## CoS2 (298 K)
Experimental results
formation enthalpy: -140.2 kJ/mol

## Ga2Se3 (selected mean of several measurements, 298.15 K)
Experimental results
formation enthalpy: -384 kJ/mol